Measured properties

Researchers measured FeSi2 (Cmce, beta, from Mössbauer f-factor, 300-850 K) and found that its Debye temperature is 618 K.